composition, source, unit cell
"CaUO3 (Ia-3, Mn2O3 type)", experimental, a = 10.73 Å
"Te (P3121, powder, trigonal)", experimental, c = 5.922 Å
"ThO2 (Fm-3m, fluorite)", experimental, a = 5.59 Å
"NiTi (P3, R phase)", experimental, "a = 7.32 Å, c = 5.32 Å"
P4N4Br8 (cyclic tetramer), experimental, "a = 11.18 Å, c = 6.29 Å"
"Li0.12Na0.88Ta0.5Nb0.5O3 (ceramic, orthorhombic Pbnm, hyper-hardened (rapidly quenched))", experimental, "a = 5.466 Å, b = 5.527 Å, c = 7.757 Å"
Ag2HgSnS4 (wurtzite-stannite), experimental, c = 6.718 Å
HfC (fcc), experimental, a = 4.65 Å
HgIn2Se4 (tetragonal), experimental, c = 11.66 Å
"CaTiO3 (perovskite, pseudocubic cell)", experimental, a = 3.79 Å
TaSi2 (hexagonal), experimental, a = 4.784 Å
Cu2GeSe3 (tetragonal), experimental, a = 5.59 Å